Values from experiment

When TiO2 (film, cross-plane, 0.060-1.246 um film on silicon) is measured, the thermal conductivity is 0.59 W/(m K).
Researchers measured Cd (polycrystal, redistilled, cast, 291 K) and found that its thermal conductivity is 91 W/(m K).
Researchers measured Cr (film, electroplated hard chromium) and found that its thermal conductivity is 51 W/(m K).
Researchers measured SiO2 (quartz, along c, 83 K) and found that its thermal conductivity is 50 W/(m K).
When MgAl2O4 (spinel, average of literature measurements, mostly 20-35 C, 298 K) is measured, the thermal conductivity is 12 W/(m K).
When U0.80Pu0.20O2 (300 K) is measured, the thermal conductivity is 9.2 W/(m K).
When SiB4 (R-3m, polycrystal, boron-carbide type, 373 K) is measured, the thermal conductivity is 5.9 W/(m K).
Researchers measured In and found that its thermal conductivity is 85 W/(m K).